When NH4H2PO4 (I-42d, along c) is measured, the thermal conductivity is 0.71 W/(m K). Researchers measured Pr0.3Sr0.7MnO3 (1073 K) and found that its thermal conductivity is 1.6 W/(m K). Researchers measured Fe (ingot iron, commercial purity, 373 K) and found that its thermal conductivity is 66.9 W/(m K). Researchers measured Gd (293 K) and found that its thermal conductivity is 9 W/(m K). Researchers measured Ge (n-type doped substrate, measured beneath a Ge:Mn film, 320 K) and found that its thermal conductivity is 57.7 W/(m K). Researchers measured Tl (173 K) and found that its thermal conductivity is 51 W/(m K). When ZrN (total (electronic plus lattice), 298 K) is measured, the thermal conductivity is 47 W/(m K). When Eu0.2Yb0.2Ca0.6Mg2Bi2 (P-3m1, CaAl2Si2 type, p-type, total, 873 K) is measured, the thermal conductivity is 0.9 W/(m K).